Measured properties

When Fe (α, approximate, for Fe, 300 K) is measured, the hyperfine field is 33 T.
When Ni (at dilute Fe57 nuclei in Ni host, for Fe, 0 K) is measured, the hyperfine field is 28 T.
Researchers measured Cu0.9Zn0.1Fe2O4 (powder, tetragonal spinel, octahedral B site, for Fe, 298 K) and found that its hyperfine field is 50 T.
Researchers measured Sm3Fe24Cr5 (Fe site type 5, for Fe, 4.2 K) and found that its hyperfine field is 12 T.